In the laboratory, CuFe6(PO4)4(OH)8(H2O)4 (at 589 nm, chalcosiderite, greatest principal value) shows a refractive index of 1.844.
According to lab measurements, NaYSiO4 (at 589 nm, hexagonal, along c) has a refractive index of 1.804.
According to lab measurements, GaP (at 66680 nm) has a refractive index of 3.401.
In the laboratory, SiO2 (at 394 nm, quartz, in the basal plane, 296 K) shows a refractive index of 1.5585.
In the laboratory, SiO2 (amorphous, film, thermally grown) shows a refractive index of 1.46.
In the laboratory, CaSO4 (anhydrite, listed as extraordinary, greatest principal value) shows a refractive index of 1.622.
In the laboratory, C (Fd-3m, at 1.66551e+06 nm, diamond, at 180 GHz) shows a refractive index of 2.382.
In the laboratory, NH4Sm(SO4)2(H2O)4 (n_y of biaxial crystal) shows a refractive index of 1.547.